Reported measurements

As measured, Mg2Hg2SF6 (cubic) is found to have a unit cell of a = 10.7 Å.
As measured, ZnTe (F-43m, zincblende) is found to have a unit cell of a = 6.1 Å.
As measured, NaIO3 (orthorhombic) is found to have a unit cell of a = 5.75 Å, b = 6.4 Å, c = 8.13 Å.
Hg2I2 (tetragonal) was studied experimentally, and its unit cell equals a = 4.93 Å.
UPTe (I4/mmm, UGeTe type) was studied experimentally, and its unit cell equals a = 4.1 Å, c = 17.03 Å.
Fe2O3 (R-3c, hematite) was studied experimentally, and its unit cell equals a = 5.03 Å, c = 13.75 Å.
Fe3N (hexagonal) was studied experimentally, and its unit cell equals c = 4.37 Å.
Gd(OH)MoO4 (monoclinic, hydrothermally grown) was studied experimentally, and its unit cell equals a = 5.28 Å, b = 12.45 Å, c = 6.69 Å.
As measured, LaTe3 (NdTe3 type) is found to have a unit cell of c = 4.42 Å.
Ba0.4Sr0.6TiO3 (film, near-epitaxial PLD film on LSAT) was studied experimentally, and its unit cell equals c = 4 Å.
CaCO3 (powder, vaterite, precipitated at 25 C, no additive) was studied experimentally, and its unit cell equals a = 4.12 Å, c = 8.48 Å.
GeS (GeS type, Pnma setting) was studied experimentally, and its unit cell equals a = 10.47 Å, b = 3.65 Å, c = 4.3 Å.
YNbO4 (beta-fergusonite, monoclinic, C2/c setting) was studied experimentally, and its unit cell equals a = 7.64 Å, b = 11 Å, c = 5.32 Å.
EuNi9Ge4 (I4/mcm, CeNi8.5Si4.5 type) was studied experimentally, and its unit cell equals a = 7.96 Å, c = 11.79 Å.
ZnO (F-43m, zinc-blende) was studied experimentally, and its unit cell equals a = 4.47 Å.
As measured, NbO (NaCl type) is found to have a unit cell of a = 4.21 Å.